By experiment, one obtains for La2CuO4 (powder, annealed 500 C in Ar, slightly oxygen deficient) a Néel temperature of 300 K.
Measurements on Eu (helical order) yield a Néel temperature of 90 K.
By experiment, one obtains for HoMn0.5Fe0.5O3 (orthorhombic, Mn/Fe sublattice ordering, canted (weak ferromagnetism)) a Néel temperature of 347 K.
Measurements on HoFeO3 (perovskite) yield a Néel temperature of 643 K.
Measurements on Na2Fe2F7 yield a Néel temperature of 84 K.
By experiment, one obtains for YbMnO3 (hexagonal) a Néel temperature of 90 K.
Measurements on PrFeO3 (orthorhombic, Fe sublattice ordering, hydrothermal sample) yield a Néel temperature of 706 K.
By experiment, one obtains for DySb (Fm-3m, NaCl type, first-order, simultaneous cubic to tetragonal transition) a Néel temperature of 9.5 K.
Measurements on K2MnF4 (I4/mmm, K2NiF4 type) yield a Néel temperature of 42.3 K.
Measurements on CaMnO2.98 yield a Néel temperature of 123 K.
Measurements on FeF2 (P42/mnm, rutile) yield a Néel temperature of 79 K.
By experiment, one obtains for Ba0.75K0.25Fe2As2 a Néel temperature of 90 K.
Measurements on Ho (helical order) yield a Néel temperature of 131 K.
By experiment, one obtains for MnTe (hexagonal) a Néel temperature of 310 K.
By experiment, one obtains for Pr (P63/mmc, α-dcph) a Néel temperature of 0.06 K.
By experiment, one obtains for MnO (Fm-3m, rocksalt) a Néel temperature of 118 K.
By experiment, one obtains for Fe2O3 (α, weighted mean of several measurement methods) a Néel temperature of 950 K.
Measurements on CaMn2O4 (marokite) yield a Néel temperature of 220 K.
By experiment, one obtains for PrB6 (approximate; paramagnetic to incommensurate antiferromagnetic) a Néel temperature of 6.9 K.
Measurements on RbFe3(SO4)2(OH)6 (jarosite) yield a Néel temperature of 64.5 K.
By experiment, one obtains for CuCrS2 (R-3m, rhombohedral, phase II, Cu atoms ordered on half of tetrahedral sites) a Néel temperature of 36 K.
Measurements on Pt0.72Fe0.28 yield a Néel temperature of 155 K.
By experiment, one obtains for Mn3PtN a Néel temperature of 566 K.
Measurements on Cs2FeBr5(H2O) (Pnma) yield a Néel temperature of 14.2 K.
Measurements on EuCo2Ge2 yield a Néel temperature of 23 K.
By experiment, one obtains for CeAl2 (Fd-3m, MgCu2 type) a Néel temperature of 3.85 K.
By experiment, one obtains for PbFe0.5Ta0.5O3 (strongly sample dependent) a Néel temperature of 180 K.
By experiment, one obtains for Sm4Bi3 a Néel temperature of 2.7 K.
Measurements on La2CuO4 (specific-heat sample) yield a Néel temperature of 316 K.
By experiment, one obtains for Dy (P63/mmc, α-cph, incommensurate order; ferromagnetic at lower temperature) a Néel temperature of 179 K.
By experiment, one obtains for Y1.7Nd0.3BaNiO5 a Néel temperature of 13 K.
By experiment, one obtains for CsCoCl3(H2O)2 a Néel temperature of 3.38 K.